In the laboratory, NdNa5(WO4)4 (I41/a, tetragonal) shows a unit cell of a = 11.559 Å.
According to lab measurements, AgAlO2 (R-3m) has a unit cell of a = 2.89 Å, c = 18.27 Å.
In the laboratory, ThSiO4 (I41/amd, thorite (zircon type), 298 K) shows a unit cell of a = 7.143 Å, c = 6.327 Å.
According to lab measurements, Ga0.8Fe1.2O3 (powder, orthorhombic) has a unit cell of a = 8.695 Å, b = 9.338 Å, c = 5.054 Å.
In the laboratory, Rb2Mn2(BeF4)3 (P213, langbeinite type) shows a unit cell of a = 10.243 Å.
According to lab measurements, Sn11.49Bi12.39Se30 (monoclinic) has a unit cell of a = 13.852 Å, b = 4.199 Å, c = 26.698 Å.
According to lab measurements, Er0.4Pr1.6Co13Mn3Fe (R-3m, Th2Zn17 type) has a unit cell of a = 8.477 Å, c = 12.409 Å.
According to lab measurements, Mn(NO3)2 (powder, orthorhombic) has a unit cell of a = 11.96 Å, b = 5.02 Å, c = 9.05 Å.
In the laboratory, Pu (β, body-centred monoclinic) shows a unit cell of a = 9.284 Å, b = 10.463 Å, c = 7.859 Å.
In the laboratory, La3.266Mn1.1S6 (rhombohedral, hexagonal axes) shows a unit cell of a = 14.08 Å, c = 21.8 Å.
According to lab measurements, NaBrO3 (gamma-irradiated to 14.84 Mrad) has a unit cell of a = 6.71 Å.
In the laboratory, Ti3.4Zr2.6Si3 (P-62m, silicide precipitate in titanium alloy) shows a unit cell of a = 6.98 Å, c = 3.65 Å.
According to lab measurements, Ta2B (I4/mcm, CuAl2 type) has a unit cell of c = 4.867 Å.
According to lab measurements, SiO2 (tridymite (orthorhombic, 100-400 °C), 493 K) has a unit cell of a = 8.74 Å, b = 5.04 Å, c = 8.24 Å.
In the laboratory, SrEr2Se4 (CaFe2O4 type) shows a unit cell of a = 12.48 Å, b = 14.81 Å, c = 4.12 Å.
According to lab measurements, K2(VO)3(HPO4)4 has a unit cell of a = 10.756 Å, b = 9.147 Å, c = 8.662 Å.
In the laboratory, SrTi2Zn2Fe10O22 (powder, Y-type hexaferrite, 298 K) shows a unit cell of a = 5.891 Å, c = 46.064 Å.
According to lab measurements, (Bi1.5Ni0.5)(Ni0.5Nb1.5)O7 (Fd-3m, cubic pyrochlore, nominal composition) has a unit cell of a = 10.535 Å.
According to lab measurements, TaFeTe4 (α, 295 K) has a unit cell of a = 12.455 Å, b = 3.651 Å, c = 13.966 Å.
According to lab measurements, HgGa2S4 (I-4, defect chalcopyrite, 298 K) has a unit cell of a = 5.507 Å, c = 10.23 Å.
According to lab measurements, Ta2B (tetragonal) has a unit cell of c = 4.866 Å.
According to lab measurements, Al(OH)3 (gibbsite) has a unit cell of a = 8.641 Å, b = 5.07 Å, c = 9.719 Å.
According to lab measurements, Ca2Nb2O6F (Fd-3m, pyrochlore) has a unit cell of a = 10.364 Å.
According to lab measurements, Al0.91Sc0.09N (P63mc, film, wurtzite, as-grown epitaxial film on sapphire, 298 K) has a unit cell of a = 3.136 Å, c = 4.983 Å.